Measured properties

Task: give the experimental result for InSb (20 K).
Answer: electron mass 0.015 m_e

Q: What electron mass has been measured for Ge (density-of-states, all equivalent valleys included)?
A: 0.56 m_e.

Q: What electron mass has been measured for CdTe (F-43m, zincblende, 300 K)?
A: 0.11 m_e.

Task: give the experimental result for InSb (3.5e+17 carriers per cm³, optical mass, degenerate n-type, Te-doped, 298 K).
Answer: electron mass 0.023 m_e